Values from experiment

As measured, Si (lightly doped, 300 K) is found to have a hole mobility of 500 cm²/(V s).
As measured, AlSb (near-intrinsic impurity level, 400 K) is found to have a hole mobility of 180 cm²/(V s).
As measured, GaAs (doping 1e15 cm-3, drift, 300 K) is found to have a hole mobility of 380 cm²/(V s).
As measured, InP (film, 1.7e+15 carriers per cm³, p-type epitaxial layer grown with Tm2O3 admixture in melt, Hall, 300 K) is found to have a hole mobility of 127 cm²/(V s).
Be (Hall, 298 K) was studied experimentally, and its hole mobility equals 65 cm²/(V s).
As measured, Si (film, approximate, p-type 0.1 ohm cm, 15 um epitaxial film on spinel, Hall) is found to have a hole mobility of 300 cm²/(V s).
ZnSe (film, 1.8e+17 carriers per cm³, p-type, N-doped epilayer, Hall, 293 K) was studied experimentally, and its hole mobility equals 34 cm²/(V s).
As measured, C (film, 9e+13 carriers per cm³, diamond, B-doped homoepitaxial film on (100), maximum mobility, 300 K) is found to have a hole mobility of 450 cm²/(V s).
Mg3Sb2 was studied experimentally, and its hole mobility equals 80 cm²/(V s).
As measured, LaCrO3 (polycrystal, 5e+19 carriers per cm³, p-type) is found to have a hole mobility of 0.00052 cm²/(V s).
As measured, ZnTe (F-43m, zincblende, low carrier density, Hall, 300 K) is found to have a hole mobility of 100 cm²/(V s).
C (film, diamond, B-doped CVD layer, 6.4e16 cm-3 boron, Hall, 290 K) was studied experimentally, and its hole mobility equals 1620 cm²/(V s).
As measured, Fe3O4 (298 K) is found to have a hole mobility of 0.1 cm²/(V s).
As measured, Ru2Si3 (polycrystal, 2.8e+19 carriers per cm³, p-type, Hall, 298 K) is found to have a hole mobility of 29 cm²/(V s).
As measured, CdGeP2 (I-42d, 1e+15 carriers per cm³, chalcopyrite, p-type, Bi doped, 300 K) is found to have a hole mobility of 25 cm²/(V s).
As measured, Cs3Bi (Fm-3m, β) is found to have a hole mobility of 350 cm²/(V s).
As measured, Si (Fd-3m, diamond cubic, majority carrier, 300 K) is found to have a hole mobility of 470 cm²/(V s).
Cu2GeS3 (diamond type, p-type) was studied experimentally, and its hole mobility equals 360 cm²/(V s).
Sr3Sc2O5Cu2S2 (undoped, p-type) was studied experimentally, and its hole mobility equals 150 cm²/(V s).
Ge (amorphous, film, 1e+18 carriers per cm³, p-type Hall sign, Hall) was studied experimentally, and its hole mobility equals 0.03 cm²/(V s).
As measured, CuInS2 (I-42d, film, 6.9e+16 carriers per cm³, chalcopyrite, undoped, p-type, chemical bath deposited at 80 C, nanocrystalline, Hall, 298 K) is found to have a hole mobility of 1.4 cm²/(V s).
CdSe (film, N-doped epitaxial films, 300 K) was studied experimentally, and its hole mobility equals 40 cm²/(V s).
Si (high-purity, lattice mobility, drift, 300 K) was studied experimentally, and its hole mobility equals 480 cm²/(V s).
GaAs (maximum reported, 298 K) was studied experimentally, and its hole mobility equals 400 cm²/(V s).